Values from experiment

Experiment gives Se (hexagonal) a heat capacity of 26 J/(mol K).
Experiment gives Ca (Fm-3m, fcc, 298 K) a heat capacity of 26 J/(mol K).
Experiments find that KBr (273 K) has a heat capacity of 52 J/(mol K).
Experiments find that Si (Fd-3m, diamond, mean over 0-100 C, 273 to 373 K) has a heat capacity of 21 J/(mol K).
Experiments find that Sn (grey, 298.15 K) has a heat capacity of 26 J/(mol K).
Experiment gives Sb (298 K) a heat capacity of 25 J/(mol K).
Experiments find that SnO (298 K) has a heat capacity of 44 J/(mol K).
Experiments find that In (298 K) has a heat capacity of 27 J/(mol K).
Experiments find that Al(OH)3 (P21/c, gibbsite (hydrargillite), 298 K) has a heat capacity of 93 J/(mol K).
Experiments find that Na (bcc, 293 K) has a heat capacity of 28 J/(mol K).
Experiments find that GaAs (extrapolated from 273.2 K, 300 K) has a heat capacity of 46 J/(mol K).
Experiments find that Co (hexagonal) has a heat capacity of 24 J/(mol K).